{"formula": "CoAl (Pm-3m, B2, 250 K)", "source": "lab-measured", "Young's modulus [GPa]": 300}
{"formula": "W (fibre or wire, tensile)", "source": "lab-measured", "Young's modulus [GPa]": 400}